Values from experiment

Task: give the experimental result for GdB6 (for Gd).
Answer: effective paramagnetic moment 7.8 μB

Q: What effective paramagnetic moment has been measured for HoAl1.92Ni0.08 (for Ho)?
A: 10.7 μB.

Task: give the experimental result for NaMnIO6 (powder, for Mn, 298 K).
Answer: effective paramagnetic moment 4.17 μB

Q: What effective paramagnetic moment has been measured for DyBa2Cu3O7 (ceramic, normal state, 315 mT, oxygen content given only as O(9-y), for Dy)?
A: 9.9 μB.

Task: give the experimental result for TbAl1.92Ni0.08 (for Tb).
Answer: effective paramagnetic moment 10.7 μB

Task: give the experimental result for Nd3Ni13B2 (for Nd).
Answer: effective paramagnetic moment 3.8 μB

Task: give the experimental result for Gd2(SO4)3(H2O)8 (for Gd, 300 K).
Answer: effective paramagnetic moment 7.91 μB

Task: give the experimental result for TbNi2Si2 (for Tb).
Answer: effective paramagnetic moment 9.93 μB

Q: What effective paramagnetic moment has been measured for Cs2MnCl4 (same above and below the 570 K structural transition, for Mn, 200 to 680 K)?
A: 6.08 μB.

Task: give the experimental result for Fe0.02Au0.98 (spin-glass alloy, clusters may enhance moment, for Fe).
Answer: effective paramagnetic moment 3.6 μB

Task: give the experimental result for CeNi2As2 (LT, for Ce).
Answer: effective paramagnetic moment 1.89 μB

Task: give the experimental result for Tm2O3 (for Tm, 290 to 700 K).
Answer: effective paramagnetic moment 7.28 μB

Task: give the experimental result for La12Fe57.5As41 (field parallel to ac plane, fit 150-300 K, for Fe).
Answer: effective paramagnetic moment 1.13 μB

Q: What effective paramagnetic moment has been measured for Er2(SO4)3(H2O)8 (for Er)?
A: 9.46 μB.

Q: What effective paramagnetic moment has been measured for NaO2 (Pa-3, II (pyrite), per O2- ion, Curie-Weiss fit in phase II, for O)?
A: 1.79 μB.

Q: What effective paramagnetic moment has been measured for HoCo4B (for Co)?
A: 2.38 μB.

Task: give the experimental result for V2(SO4)3(H2O)3 (for V, 300 K).
Answer: effective paramagnetic moment 2.6 μB

Task: give the experimental result for RuO2 (P42/mnm, rutile, from room-temperature susceptibility, for Ru, 298 K).
Answer: effective paramagnetic moment 0.78 μB

Task: give the experimental result for Sr2VO4 (powder, fit above the transition, 50 kOe, for V, 110 to 320 K).
Answer: effective paramagnetic moment 1.18 μB

Task: give the experimental result for Rb2MnCl6 (K2PtCl6 type, Curie-Weiss fit, 68-298 K, for Mn).
Answer: effective paramagnetic moment 3.94 μB

Task: give the experimental result for YBa2Cu2.91Co0.09O7.05 (tetragonal 1-2-3, for Co).
Answer: effective paramagnetic moment 4.1 μB

Task: give the experimental result for TbNi2B2C (for Tb, along c, 150 to 300 K).
Answer: effective paramagnetic moment 8.02 μB

Q: What effective paramagnetic moment has been measured for Gd2O3 (for Gd)?
A: 7.94 μB.

Q: What effective paramagnetic moment has been measured for VF2(H2O)4 (for V, 196 K)?
A: 3.84 μB.

Q: What effective paramagnetic moment has been measured for Pr0.97Co4Sb9.52Ge2.61 (polycrystal, filled skutterudite, modified Curie-Weiss fit, 30-250 K only, for Pr)?
A: 3.77 μB.

Q: What effective paramagnetic moment has been measured for TmTe (for Tm)?
A: 4.73 μB.

Task: give the experimental result for Ni2GeO4 (Fd-3m, spinel, for Ni).
Answer: effective paramagnetic moment 3.24 μB

Q: What effective paramagnetic moment has been measured for KUO3 (for U, 130 to 300 K)?
A: 0.66 μB.

Q: What effective paramagnetic moment has been measured for CoGaRhO4 (Fd-3m, spinel, quenched from 1273 K, for Co)?
A: 4.79 μB.

Task: give the experimental result for Na3Fe(CN)5(NO2)(H2O)2 (low-spin, for Fe, 300 K).
Answer: effective paramagnetic moment 2.1 μB

Q: What effective paramagnetic moment has been measured for FeBr2 (Curie-Weiss fit, for Fe)?
A: 5.62 μB.

Task: give the experimental result for Er (for Er, 100 to 300 K).
Answer: effective paramagnetic moment 9.5 μB